Laboratory data

InAs (with Au) | experimental | Schottky barrier for holes 0.47 eV
SiC (4H, with Au, 573 K) | experimental | Schottky barrier for holes 1.05 eV